Measured properties

TbMnAl (Fd-3m, MgCu2 type) by measurement -> Néel temperature 34 K